Values from experiment

Measurements on Cu (stage III recovery, quenched-in vacancies) yield a vacancy migration energy of 0.72 eV.
By experiment, one obtains for W (bcc, recovery stage assignment uncertain) a vacancy migration energy of 1.9 eV.
By experiment, one obtains for NaCl (for Na, 523 to 1063 K) a vacancy migration energy of 0.66 eV.
By experiment, one obtains for Fe (α (bcc), paramagnetic) a vacancy migration energy of 0.65 eV.